In the laboratory, CsCl (Pm-3m, CsCl type, 293 K) shows a heat capacity of 52.5 J/(mol K). According to lab measurements, Sn (1858 data) has a heat capacity of 27.9 J/(mol K). According to lab measurements, Sr0.48Ba0.52Nb2O6 has a heat capacity of 160 J/(mol K). According to lab measurements, Si3N4 (amorphous, film, typical process film, 298 K) has a heat capacity of 100 J/(mol K). According to lab measurements, Rb (293 K) has a heat capacity of 30.8 J/(mol K). In the laboratory, Li2TiO3 (300 K) shows a heat capacity of 110.8 J/(mol K). In the laboratory, CuCl (F-43m, sphalerite) shows a heat capacity of 48.6 J/(mol K). According to lab measurements, Sn (mean over 0-100 C, 273 to 373 K) has a heat capacity of 27.8 J/(mol K). According to lab measurements, MnO has a heat capacity of 43.4 J/(mol K). In the laboratory, B2O3 (298 K) shows a heat capacity of 58.5 J/(mol K). According to lab measurements, V (bcc, 293 K) has a heat capacity of 25.5 J/(mol K). According to lab measurements, MgF2 (298 K) has a heat capacity of 62.49 J/(mol K). According to lab measurements, Zn (273 K) has a heat capacity of 25 J/(mol K). In the laboratory, Hg3(AsO4)2 (298 K) shows a heat capacity of 261.72 J/(mol K). According to lab measurements, Ba2TiO4 (298 K) has a heat capacity of 145.59 J/(mol K). According to lab measurements, Ta (mean over range, 273 to 373 K) has a heat capacity of 25.74 J/(mol K). According to lab measurements, CuS (P63/mmc, covellite, 297 K) has a heat capacity of 48.8 J/(mol K). According to lab measurements, UO3 (γ, 298.15 K) has a heat capacity of 84.72 J/(mol K). According to lab measurements, Na2Al2Si3O10(H2O)2 (natrolite, 298.15 K) has a heat capacity of 359.23 J/(mol K). In the laboratory, Hg2Cl2 (298.15 K) shows a heat capacity of 101.9 J/(mol K). According to lab measurements, Fe has a heat capacity of 24.8 J/(mol K). In the laboratory, TaN (hexagonal, 298 K) shows a heat capacity of 40.6 J/(mol K). According to lab measurements, Al (extrapolated from 296.3 K, 300 K) has a heat capacity of 24 J/(mol K). In the laboratory, Cu (273 to 373 K) shows a heat capacity of 24.7 J/(mol K). In the laboratory, Al (fcc) shows a heat capacity of 24.8 J/(mol K). According to lab measurements, CsCl (298 K) has a heat capacity of 53 J/(mol K). According to lab measurements, Li (Im-3m, bcc, 298 K) has a heat capacity of 24.7 J/(mol K). According to lab measurements, Th (273 K) has a heat capacity of 26.2 J/(mol K). In the laboratory, Zn(NO3)2(H2O)6 (solid) shows a heat capacity of 475 J/(mol K). In the laboratory, BeO (99.5% BeO, 300 K) shows a heat capacity of 25.8 J/(mol K). According to lab measurements, Au (commercially pure, 298 K) has a heat capacity of 25.6 J/(mol K). According to lab measurements, Fe0.947O (Fm-3m, wustite, 298 K) has a heat capacity of 48.15 J/(mol K).